Values from experiment

As measured, ThSi2 (β, hexagonal, theoretical (X-ray) density) is found to have a density of 7.78 g/cm³. As measured, PtCl4(NH3)2 (trans isomer) is found to have a density of 3.3 g/cm³. AgGaGe4Se10 (orthorhombic) was studied experimentally, and its density equals 4.7589 g/cm³. As measured, Gd (β, higher allotrope, not at 20 C) is found to have a density of 7.8 g/cm³. As measured, Nb3Sn (Pm-3n, Cr3Si type) is found to have a density of 8.95 g/cm³. Mg2SnO4 (Fd-3m, spinel) was studied experimentally, and its density equals 4.864 g/cm³. As measured, CdMoTeO6 (tetragonal, X-ray density) is found to have a density of 5.682 g/cm³. BeH2 (amorphous, 298 K) was studied experimentally, and its density equals 0.65 g/cm³. Cu2SO3(H2O) (hexagonal, white crystal form) was studied experimentally, and its density equals 3.83 g/cm³. Pb5S2I6 (monoclinic, directly measured density) was studied experimentally, and its density equals 6.61 g/cm³. As measured, CsBe4(BO3)3 (Pnma, calculated from X-ray cell) is found to have a density of 3.176 g/cm³. (NH4)2Ca2V10O28(H2O)15 was studied experimentally, and its density equals 2.4 g/cm³. As measured, Ni0.78Cr0.22 (annealed, 80 wt% Ni 20 wt% Cr) is found to have a density of 8.4 g/cm³. As measured, Al2O3 (corundum, approximate, 298 K) is found to have a density of 4 g/cm³. SrTiO3 (powder, powder annealed at 1300 C) was studied experimentally, and its density equals 5.1147 g/cm³. As measured, B (trigonal) is found to have a density of 2.5 g/cm³. As measured, In2Se3 (orthorhombic) is found to have a density of 5.67 g/cm³. As measured, Ta (cubic) is found to have a density of 16.4 g/cm³. U2O5 (α, monoclinic) was studied experimentally, and its density equals 10.5 g/cm³. As measured, HfC (NaCl type) is found to have a density of 12.6 g/cm³. As measured, Bi (hexagonal, printed as specific gravity) is found to have a density of 9.8 g/cm³. SiO2 (amorphous, fused silica, synthetic silica glass AQ) was studied experimentally, and its density equals 2.2 g/cm³. KMgCl3(H2O)6 (Pban, carnallite) was studied experimentally, and its density equals 1.6 g/cm³. As measured, CeNi5Sn (P63/mmc, directly measured density) is found to have a density of 8.78 g/cm³. As measured, PtCo is found to have a density of 15.7 g/cm³. Ca2(PO4)(OH)(H2O)2 (isoclasite, monoclinic, specific gravity of mineral) was studied experimentally, and its density equals 2.92 g/cm³. BaHo2S4 (Pnma, CaFe2O4 type) was studied experimentally, and its density equals 5.5 g/cm³. As measured, TlGaSn2Se6 (trigonal) is found to have a density of 5.6301 g/cm³. As measured, KMnO4 (orthorhombic, 298 K) is found to have a density of 2.7 g/cm³. Ge2Sb2Te5 (trigonal, X-ray density) was studied experimentally, and its density equals 6.441 g/cm³. K2Cr2O7 (printed as relative density) was studied experimentally, and its density equals 2.676 g/cm³. PbS (Fm-3m, galena, specific gravity of mineral) was studied experimentally, and its density equals 7.6 g/cm³.